Values from experiment

Be (P63/mmc, hexagonal close packing) | measured | unit cell a = 2.28 Å, c = 3.57 Å
ZrO2 (P42/nmc, tetragonal, 1523 K) | measured | unit cell c = 5.27 Å
NaTaN2 (R-3m) | measured | unit cell a = 3.139 Å, c = 16.925 Å
H2 (cubic, ortho-hydrogen, low temperature) | measured | unit cell a = 5.312 Å
VSe (P63/mmc, NiAs type) | measured | unit cell a = 3.58 Å, c = 5.977 Å
Zr2Ir (I4/mcm, C16) | measured | unit cell a = 6.51 Å, c = 5.62 Å
ZnO (P63mc, film, wurtzite, doped, 1% Ga/Zn in spray solution) | measured | unit cell a = 3.237 Å, c = 5.205 Å
Pb0.2Sn0.8Te (powder) | measured | unit cell a = 6.346 Å
Na2CO3 (powder, β, 758 K) | measured | unit cell a = 9.028 Å, b = 5.21 Å, c = 6.465 Å
P (Hittorf's (violet, monoclinic)) | measured | unit cell a = 9.21 Å, b = 9.15 Å, c = 22.59 Å
Ca4Al6Si6O24CO3 (meionite, synthetic end member, tetragonal) | measured | unit cell a = 12.13 Å
HfMn2 (P63/mmc, MgNi2 type (C36)) | measured | unit cell a = 5.016 Å, c = 16.367 Å
CuInS2 (I-42d, chalcopyrite) | measured | unit cell a = 5.523 Å
Cu15Si4 (cubic) | measured | unit cell a = 9.694 Å
LuGaZnO4 (R-3m, (1,1)-type) | measured | unit cell c = 25.25 Å
GdRh (Pm-3m, CsCl type) | measured | unit cell a = 3.44 Å
Rh1.6Ni0.4MnSn (Fm-3m, L2_1 Heusler) | measured | unit cell a = 6.209 Å
RbN3 (tetragonal) | measured | unit cell a = 6.36 Å
EuSi2 (I41/amd, α-ThSi2 type) | measured | unit cell a = 4.29 Å, c = 13.66 Å
ZrOBr2(H2O)8 (P-421c) | measured | unit cell a = 17.65 Å, c = 7.95 Å
Cs13In6Nb2As10 (triclinic) | measured | unit cell a = 9.556 Å, b = 9.629 Å, c = 13.907 Å
Sr(Ca0.33Nb0.67)O3 (hexagonal ordered perovskite, Ba(Sr0.33Ta0.67)O3 structure) | measured | unit cell a = 5.76 Å, c = 7.16 Å
GaSe (hexagonal, c = 23.86 polytype) | measured | unit cell a = 3.74 Å, c = 23.86 Å
Tm13Zn58 (P63mc, powder, Gd13Zn58 type) | measured | unit cell a = 14.14 Å, c = 13.94 Å